Measured properties

composition, source, unit cell
"NH4Al(SO4)2(H2O)12 (Pa-3, H4_13 (alum))", experimental, a = 12.17 Å